Values from experiment

| composition | density [g/cm³], lab-measured |
|---|---|
| Po (β, rhombohedral) | 9.5 |